Measured properties

As measured, Pu5Ru3 (I4/mcm, W5Si3 type, for Ru-Ru) is found to have a bond length of 2.87 Å.
U(Co0.25Cu0.75)2Ge2 (I4/mmm, ThCr2Si2 type, for U-(Co,Cu)) was studied experimentally, and its bond length equals 3.235 Å.
As measured, In(OH)F2 (C2, In to hydroxyl oxygen, for In-O) is found to have a bond length of 2.08 Å.
As measured, ClF2SbF6 (triclinic, terminal F in cation, for Cl-F) is found to have a bond length of 1.58 Å.
As measured, Al5BO9 (mean over AlO6 octahedron, for Al-O, 873 K) is found to have a bond length of 1.909 Å.
Fe2Si2O6 (P21/c, primitive clinopyroxene (clinoferrosilite), mean of 4, SiA site, for Si-O) was studied experimentally, and its bond length equals 1.622 Å.
As measured, Hg2(NO3)2(H2O)2 (monoclinic, to water oxygen, for Hg-O) is found to have a bond length of 2.15 Å.
As measured, Xe (Fm-3m, fcc, for Xe-Xe, 92 K) is found to have a bond length of 4.41 Å.